Laboratory data

Cu0.6Ni0.4 (293 K) | measured | resistivity 50 μΩ cm
Al (bulk) | measured | resistivity 2.82 μΩ cm
Po (alpha, 273 K) | measured | resistivity 40 μΩ cm
Fe3O4 (conductivity, approximate, above Verwey transition) | measured | resistivity 5000 μΩ cm
Ni36W64 (amorphous, film, approximate, co-sputtered film, 298 K) | measured | resistivity 170 μΩ cm
Sn (film, lowest reported thin-film value, 295 K) | measured | resistivity 10.4 μΩ cm
Ti (commercially pure, 293 K) | measured | resistivity 55.6 μΩ cm
Au (film, Au layer in FePt/Au device, 298 K) | measured | resistivity 2.7 μΩ cm
HfN (300 K) | measured | resistivity 32 μΩ cm
Cu (conductivity, oxygen-free high-conductivity grade, 298 K) | measured | resistivity 1.71 μΩ cm
Sb (electrical conductivity, 273 K) | measured | resistivity 35.7 μΩ cm
Pb (293 K) | measured | resistivity 21.9 μΩ cm
Co (given as electrical conductivity) | measured | resistivity 6.25 μΩ cm
Cd (approximate value, 291 K) | measured | resistivity 7.5 μΩ cm
Na (electrical conductivity, 273 K) | measured | resistivity 4.27 μΩ cm
Fe (alpha (bcc), 99.9+% purity, 293 K) | measured | resistivity 9.71 μΩ cm